Values from experiment

| compound | thermal conductivity [W/(m K)], experimental |
|---|---|
| Ir (800 K) | 125 |
| CdGeP2 (I-42d, chalcopyrite, 300 K) | 11 |
| Ni (commercially pure nickel (Ni 200), 873 K) | 59.7 |
| SiC (300 K) | 111 |
| NaBr (polycrystal, pressed at 8,000 atm, 273 K) | 2.5 |
| ZnSb (4e+18 carriers per cm³) | 1.1 |
| Ru (573 K) | 117 |
| Cr3C2 | 19.1 |
| Bi (polycrystal, electrolytic, cast, 196 K) | 10.8 |
| Ta2N (P63/mmc, hexagonal) | 10.04 |
| Ta (298 K) | 54 |
| Au (298 K) | 301 |
| AlN (ceramic, CaO-doped sintered substrate, grain-boundary second phase) | 159 |
| VC (1230 K) | 39 |
| Pr0.65Sr0.35MnO3 (perovskite, 298 K) | 1.8 |
| Ga2O3 (β, along [100]) | 11 |